Measured properties

- BaCo2(AsO4)2 (helimagnetic order, from inflexion point of susceptibility): Néel temperature (measured) 5.4 K
- NH4MnF3 (canted antiferromagnet): Néel temperature (measured) 75.1 K
- BiFeO3 (perovskite): Néel temperature (measured) 673 K
- MnBi2Te4 (n-type, EDS Mn0.94Bi2.07Te3.99): Néel temperature (measured) 25 K
- Sm: Néel temperature (measured) 105 K
- CsNiCl3 (upper of two transitions): Néel temperature (measured) 4.88 K
- Mn2TiO4 (α): Néel temperature (measured) 62 K
- Ni0.992S: Néel temperature (measured) 200 K
- HoMnO3 (hexagonal): Néel temperature (measured) 76 K
- KCoF3: Néel temperature (measured) 125 K
- FeCl2(H2O)4 (zero field): Néel temperature (measured) 1.1 K
- FeF2 (rutile): Néel temperature (measured) 78 K
- BiCoO3 (P4mm, C-type): Néel temperature (measured) 470 K
- FeNb3S6 (approximate, onset of stripe order; zigzag order also appears near 41 K): Néel temperature (measured) 45 K
- ErBa2Cu3O6.87 (YBa2Cu3O7 type, ordering of Er moments): Néel temperature (measured) 0.585 K
- HoNi2B2C (commensurate order along c): Néel temperature (measured) 5.2 K